Reported measurements

Experiment gives PbSe (approximate, 290 K) an electron mobility of 1200 cm²/(V s).
Experiment gives Ge (low field) an electron mobility of 3900 cm²/(V s).